By experiment, one obtains for ZrC0.98 (Fm-3m, NaCl type, 298 K) a thermal conductivity of 45 W/(m K).
By experiment, one obtains for PbSe (clausthalite, 298 K) a thermal conductivity of 2.4 W/(m K).
By experiment, one obtains for W (1500 K) a thermal conductivity of 99.2 W/(m K).
By experiment, one obtains for Cr (polycrystal, 80 K) a thermal conductivity of 180 W/(m K).
Measurements on Zr (hexagonal, 293 K) yield a thermal conductivity of 22 W/(m K).
By experiment, one obtains for Nb (standard conditions) a thermal conductivity of 54 W/(m K).
By experiment, one obtains for Se (amorphous, 300 K) a thermal conductivity of 0.53 W/(m K).
Measurements on AgInSe2 yield a thermal conductivity of 1.93 W/(m K).
Measurements on As2S3 (amorphous) yield a thermal conductivity of 0.37 W/(m K).
By experiment, one obtains for Au (298 K) a thermal conductivity of 294 W/(m K).
By experiment, one obtains for Au a thermal conductivity of 313 W/(m K).
By experiment, one obtains for Ge0.88Sn0.12 (film, MBE-grown thin layer) a thermal conductivity of 2.6 W/(m K).
By experiment, one obtains for Al2O3 (ceramic, 99.5% alumina, bulk density 3.85 g/cm3, 323 K) a thermal conductivity of 28.5 W/(m K).
By experiment, one obtains for Cu (oxygen-free copper C10200) a thermal conductivity of 391 W/(m K).
Measurements on Cu0.581Ni0.419 (373 K) yield a thermal conductivity of 22.2 W/(m K).
By experiment, one obtains for SiO2 (amorphous, 400 K) a thermal conductivity of 1.52 W/(m K).
Measurements on Yb (Fm-3m, fcc, 298 K) yield a thermal conductivity of 38.5 W/(m K).
By experiment, one obtains for Pb (pure, 223 K) a thermal conductivity of 35.7 W/(m K).
By experiment, one obtains for Mn (194 K) a thermal conductivity of 7 W/(m K).
By experiment, one obtains for Cr (bcc, 298 K) a thermal conductivity of 93.7 W/(m K).
Measurements on CoFe2O4 (Fd-3m, inverse spinel, approximate, 298 K) yield a thermal conductivity of 6.28 W/(m K).
Measurements on Sr3Y(BO3)3 (Yb-doped) yield a thermal conductivity of 1.8 W/(m K).
By experiment, one obtains for Al (673 K) a thermal conductivity of 225 W/(m K).
Measurements on CsBi4Te6 (polycrystal, dense pellets, total, 298 K) yield a thermal conductivity of 1.5 W/(m K).